Laboratory data

compound & method & bond length [Å] \\
\hline
Sr2GeS4 (P21/m, monoclinic, to S(2), for Ge-S) & experiment & 2.21 \\
Au2Bi (Fd-3m, Cu2Mg type, for Au-Au) & experiment & 2.82 \\
Se (β-monoclinic (red), average over Se8 ring, for Se-Se) & experiment & 2.34 \\
SeMnO3 (Pnma, powder, orthorhombic perovskite, average of short bonds, for Se-O, 298 K) & experiment & 1.712 \\
Mg2SiO4 (Imma, beta (modified spinel), mean, tetrahedron, for Si-O) & experiment & 1.651 \\
Nb5Si3 (I4/mcm, Cr5B3 type, shortest Nb-Nb distance, calculated from measured lattice parameters, for Nb-Nb) & experiment & 2.84 \\
V6O13 (C2/m, high-temperature monoclinic, shortest V-O distance, V(31)-O(61), for V-O, 293 K) & experiment & 1.641 \\
Ru(NH3)5(NO2)Cl(H2O) (mean metal-ammonia distance, for Ru-N) & experiment & 2.127 \\
ZrO2 (monoclinic, bond IIa of ZrO7 polyhedron, for Zr-O) & experiment & 2.189 \\
BaFe2O4 (Cmc21, orthorhombic, for Ba-O) & experiment & 2.743 \\
EuI2 (SrI2 type, mean over seven neighbours, for Eu-I) & experiment & 3.34 \\
SiC (same value given for zincblende and wurtzite forms, for Si-C) & experiment & 1.89 \\
Fe2SiO4 (Fd-3m, spinel, for Si-O) & experiment & 1.652 \\
Mn2SiO4 (Pnma, olivine, mean over the tetrahedron, for Si-O) & experiment & 1.639 \\
Li0.6CoO2 (R-3m, O3 (alpha-NaFeO2 type), for Co-O) & experiment & 1.896 \\
NiTh (oP16, for Ni-Ni) & experiment & 2.67 \\
Cs2B18O28 (P2221, β, mean, internal bonds of boroxol ring 2, for B-O, 298 K) & experiment & 1.38 \\
Y (for Y-Y) & experiment & 3.551 \\
La0.7Ca0.3MnO3 (perovskite, Mn-O2 bond, longer, for Mn-O) & experiment & 1.982 \\
K4Nd(NCS)7(H2O)4 (C2/c, shorter of two distances, for Nd-N) & experiment & 2.45 \\
BaPuO3 (Pnma, powder, GdFeO3 type, shortest of three Pu-O distances, for Pu-O) & experiment & 2.223 \\
Pr2Si2O7 (RE Di G, mean over SiO4 tetrahedron, second Si site, for Si-O) & experiment & 1.62 \\
Mn3SnC (cubic, low temperature, shorter bonds, 0.67 of distribution, for Mn-C) & experiment & 1.961 \\
TlI (Pm-3m, CsCl structure, for Tl-I) & experiment & 3.64 \\